Experimental results

composition	refractive index (lab-measured)
Mg0.97Fe0.03SiO3 (at 589 nm, orthopyroxene (enstatite), greatest principal value)	1.665
U(SO4)2(H2O)8 (at 589 nm, middle principal value)	1.544